Laboratory data

Experiments find that Bi6Cu2Se3.8Cl0.2O6 (polycrystal, elastic) has a Debye temperature of 212 K.
Experiment gives RbI (measured at about half the Debye temperature) a Debye temperature of 115 K.
Experiment gives Cd (calorimetric) a Debye temperature of 168 K.
Experiments find that TiRh3 (calorimetric) has a Debye temperature of 526 K.
Experiments find that H (solid, para-hydrogen, at T about half the Debye temperature, calorimetric) has a Debye temperature of 115 K.
Experiments find that InSb (F-43m, sphalerite, equivalent Debye temperature from Cv at T, calorimetric, 273.2 K) has a Debye temperature of 161 K.
Experiment gives Ni (298 K) a Debye temperature of 345 K.
Experiment gives Bi2S2.91Cl0.09 (polycrystal, elastic, 298 K) a Debye temperature of 193 K.
Experiment gives V2C (calorimetric) a Debye temperature of 490 K.
Experiments find that Sm (calorimetric, 298 K) has a Debye temperature of 184 K.
Experiment gives Ba8Zn5.7Ge40 (from thermal expansion; 0.3 framework vacancies per cell) a Debye temperature of 220 K.
Experiment gives Ti (fitted to heat capacity near half the Dulong-Petit value, calorimetric) a Debye temperature of 400 K.
Experiments find that KBr has a Debye temperature of 174 K.
Experiments find that YBa2Cu3O7 (from T^3 term at 6-12 K; oxygen-deficient, O7-δ, calorimetric) has a Debye temperature of 383 K.
Experiment gives Pd (fit where Cv is about half the Dulong-Petit value, calorimetric) a Debye temperature of 275 K.
Experiment gives Ta (Im-3m, bcc) a Debye temperature of 228 K.
Experiments find that Mn (Debye fit near T = 0.3 theta, calorimetric) has a Debye temperature of 420 K.
Experiment gives Mo (isotope 100Mo, reprocessed to remove carbon, calorimetric) a Debye temperature of 440 K.
Experiment gives Zn (mostly from low-temperature calorimetry) a Debye temperature of 327 K.
Experiments find that Sn (bulk metal) has a Debye temperature of 189 K.
Experiments find that Se (from heat capacity near T = half theta, calorimetric) has a Debye temperature of 150 K.
Experiment gives Sn (metallic) a Debye temperature of 202 K.
Experiment gives FeS2 (cubic, measured at about half the Debye temperature) a Debye temperature of 630 K.
Experiment gives SrY2O4 (Pnma, polycrystal, from room-temperature sound velocities, elastic) a Debye temperature of 471 K.
Experiment gives Pt (polycrystal, from polycrystalline elastic constants, isotropic averaging, elastic) a Debye temperature of 226 K.
Experiment gives Xe (Fm-3m, fcc, low-temperature limit, calorimetric) a Debye temperature of 64 K.
Experiments find that Ba6.21Eu1.62Ga13.67Si32.50 (polycrystal, from framework atomic displacement parameters, diffraction) has a Debye temperature of 381 K.
Experiments find that Cd (best overall fit to heat capacity data, calorimetric) has a Debye temperature of 209 K.
Experiment gives Cl2 (solid, low-temperature value, below 15 K, calorimetric) a Debye temperature of 115 K.
Experiment gives Fe (from heat capacity at T near half the Debye temperature, calorimetric) a Debye temperature of 460 K.
Experiments find that Pr (effective value at T near half the Debye temperature, calorimetric) has a Debye temperature of 120 K.
Experiments find that CaF2 (Fm-3m, fluorite, low-temperature value, calorimetric) has a Debye temperature of 510 K.